Reported measurements

AgCl | measured | bulk modulus 43.9 GPa
AgNO3 | measured | bulk modulus 28.8 GPa
CuGaS2 (gallite, isothermal) | measured | bulk modulus 96 GPa
Ca0.89Na0.11Al1.89Si2.11O8 (P-1, plagioclase I-1, isothermal, K' fixed at 4) | measured | bulk modulus 74.1 GPa